When (Zn0.97Mn0.03)3(PO4)2 (γ) is measured, the monoclinic angle β is 94.41 °. When Cs2MnGe3S8 (monoclinic) is measured, the monoclinic angle β is 97.436 °. Researchers measured Fe5C2 (χ, 298 K) and found that its monoclinic angle β is 97.75 °. When KFe3AlSi3O10(OH)2 (annite-1M, 298 K) is measured, the monoclinic angle β is 100.6 °.